Reported measurements

Au (Fm-3m, fcc, 600 K) | experimental | elastic constant C11 182 GPa
MgO (Fm-3m, B1, 77 K) | experimental | elastic constant C11 306.2 GPa
MnO (manganosite, 298 K) | experimental | elastic constant C11 227 GPa
InAs (F-43m, zinc blende, 300 K) | experimental | elastic constant C11 83.29 GPa
GaSb (F-43m, sphalerite, 298 K) | experimental | elastic constant C11 88.5 GPa
SiO2 (amorphous) | experimental | elastic constant C11 80 GPa
MgO (cubic, 298 K) | experimental | elastic constant C11 289.2 GPa
InAs (cubic, 298 K) | experimental | elastic constant C11 83.4 GPa
NaCl (Fm-3m, NaCl structure, adiabatic, 1073 K) | experimental | elastic constant C11 22.7 GPa
Se (trigonal, 298 K) | experimental | elastic constant C11 18.6 GPa
MgO (periclase, 293 K) | experimental | elastic constant C11 299.8 GPa
Mg1.8Fe0.2SiO4 (olivine, isothermal, 298 K) | experimental | elastic constant C11 320.6 GPa